{"formula": "FeSiO3 (Pbca, at 589 nm, orthopyroxene, greatest principal value)", "source": "experimental", "refractive index": 1.8}
{"formula": "Nb0.67Ti0.33 (at 5000 nm, annealed 7 h at 1200 C)", "source": "experimental", "refractive index": 10}
{"formula": "Si (film, infrared, transparent range 1.1-10 um)", "source": "experimental", "refractive index": 3.5}
{"formula": "NaAlSiO4 (amorphous, at 589 nm)", "source": "experimental", "refractive index": 1.5}